Reported measurements

## FeF3 (weak net moment of antiferromagnet, 300 K)
Measured results
saturation magnetisation: 0.004 T

## Fe0.764Al0.236
Measured results
saturation magnetisation: 1.2 T

## Fe (77 K)
Measured results
saturation magnetisation: 2.18 T

## Fe (commercially pure iron, 298 K)
Measured results
saturation magnetisation: 2.16 T

## Co (P63/mmc, hcp, 0 K)
Measured results
saturation magnetisation: 1.82 T

## Ni0.8Fe0.2 (Fm-3m, fcc, nominal Fe-80%Ni, 300 K)
Measured results
saturation magnetisation: 1.04 T

## MnBi (hexagonal)
Measured results
saturation magnetisation: 0.8 T

## Fe (commercially pure iron, saturation flux density)
Measured results
saturation magnetisation: 2.2 T

## Fe0.717Al0.283
Measured results
saturation magnetisation: 0.81 T

## Fe4N (film, γ', 170 nm epitaxial film on LaAlO3)
Measured results
saturation magnetisation: 1.7571 T

## SmFe11Ti (298 K)
Measured results
saturation magnetisation: 1.14 T

## ErFeO3 (orthorhombically distorted perovskite)
Measured results
saturation magnetisation: 0.00811 T